Values from experiment

V (at 476.9 nm) was studied experimentally, and its reflectance equals 55.2 %. Ag (film, at 2000 nm, normal incidence, mirror coating) was studied experimentally, and its reflectance equals 99.4 %. As measured, ZnS (F-43m, at 600 nm, sphalerite, natural mineral, mean of measurements, in air) is found to have a reflectance of 16.6 %. SiC (at 11000 nm, polished surface) was studied experimentally, and its reflectance equals 96 %. SiO2 (at 10600 nm, mainly polished surfaces, 298 K) was studied experimentally, and its reflectance equals 20 %. As measured, MnO(OH) (at 550 nm, manganite, greatest principal value) is found to have a reflectance of 21.4 %. As measured, GaAs (GaAs-air interface at laser emission wavelength, near band gap) is found to have a reflectance of 32 %. TiN0.4C0.6 (at 400 nm) was studied experimentally, and its reflectance equals 40 %.